Measured properties

[experimental] KAlSi3O8 (high sanidine): density = 2.56 g/cm³
[experimental] Yb (form stable below 789 C): density = 6.9654 g/cm³
[experimental] TiB2 (P6/mmm, C32, hexagonal): density = 4.45 g/cm³
[experimental] Na3Mn(PO4)(CO3) (P21/m, sidorenkite): density = 2.98 g/cm³